formula	bond length (lab-measured) [Å]
Lu5Pd4Ge8 (P21/m, shortest, Lu3-Pd1, for Lu-Pd)	3.042